Laboratory data

Researchers measured Ca2SiO4 (P21/c, at 589 nm, β (larnite), monoclinic, middle principal value) and found that its refractive index is 1.7.